Experimental results

By experiment, one obtains for Tm (R-3m, hR9-Sm, to hP4-La type, 298 K) a transition pressure of 32 GPa.
Measurements on S (S-III, to β-Po type) yield a transition pressure of 162 GPa.
By experiment, one obtains for KNO2 (382.5 K) a transition pressure of 0.98 GPa.
By experiment, one obtains for LiAlSi2O6 (C2/c, spodumene, C2/c, to P2_1/c structure) a transition pressure of 3.2 GPa.
Measurements on KBr (Fm-3m, rock-salt, to CsCl structure, approximate) yield a transition pressure of 2 GPa.
Measurements on KHSO4 (III, to IV, 370.7 K) yield a transition pressure of 0.39 GPa.
By experiment, one obtains for Se (Se-III, to Se-IV, starting from monoclinic Se) a transition pressure of 33 GPa.
Measurements on KCl (Fm-3m, NaCl type, to CsCl type, under shock compression, along [110]) yield a transition pressure of 2.2 GPa.
Measurements on Bi (R-3m, Bi-I (hR6-As type), to Bi-II, monoclinic mC4, 298 K) yield a transition pressure of 2.6 GPa.
By experiment, one obtains for GaPO4 (low-quartz, approximate, to proposed orthorhombic Cmcm structure, 298 K) a transition pressure of 11 GPa.
Measurements on MgCO3 (rhombohedral phase I, to orthorhombic phase II, onset at high temperature, 2400 K) yield a transition pressure of 85 GPa.
Measurements on K (tI4-Sn type (K-V), to oC16-Cs type (K-VI), 298 K) yield a transition pressure of 96 GPa.
Measurements on BAs (F-43m, zincblende, to amorphous) yield a transition pressure of 125 GPa.
By experiment, one obtains for AlAs (F-43m, zincblende, to NiAs structure) a transition pressure of 7 GPa.
Measurements on SrCl2 (Fm-3m, fluorite, to PbCl2 type) yield a transition pressure of 4 GPa.
Measurements on TlSe (I4/mcm, polycrystal, TlSe type, to CsCl type) yield a transition pressure of 21 GPa.